MoS3 (amorphous, short distance of dimerized metal chain, for Mo-Mo) was studied experimentally, and its bond length equals 2.8 Å.
As measured, MoO3 (α, orthorhombic, longest of five distinct Mo-O bonds in distorted octahedron, for Mo-O) is found to have a bond length of 2.33 Å.
K2MnF5(H2O) (bridging F, long bond, for Mn-F) was studied experimentally, and its bond length equals 2.072 Å.
W18O49 (short metal-metal pair across shared octahedral edge, for W-W) was studied experimentally, and its bond length equals 2.6 Å.
AuCl3 (shorter of two Au-Cl distances in Au2Cl6 units, for Au-Cl) was studied experimentally, and its bond length equals 2.24 Å.
As measured, Pr2Si2O7 (RE Di A, mean over 8-coordinated Pr site, for Pr-O) is found to have a bond length of 2.52 Å.
Tb (P63/mmc, hcp, for Tb-Tb) was studied experimentally, and its bond length equals 3.51 Å.
As measured, ScB2 (AlB2 type, for B-B) is found to have a bond length of 1.816 Å.